Values from experiment

formula, source, density [g/cm³]
Fe(OH)3, measured, 3.4
"Al2O3 (R-3c, corundum, calculated from unit cell)", measured, 3.987
Ba2B5O9Cl (Eu-doped), measured, 3.75
"UO3 (β, 293 K)", measured, 8.02
Li0.3V2O5 (β), measured, 3.65
"Na2MgB3P2O11(OH)(H2O)0.67 (hexagonal, calculated from X-ray cell)", measured, 2.537
Fe (printed as specific gravity), measured, 7.86
"Sn (β (white tin), 293 K)", measured, 7.3
La5B2N6 (monoclinic), measured, 6.55
SrCl2 (288 to 298 K), measured, 3.05
"CuHg2S2I (orthorhombic, calculated from X-ray cell)", measured, 6.89
ThC (given as specific gravity), measured, 10.65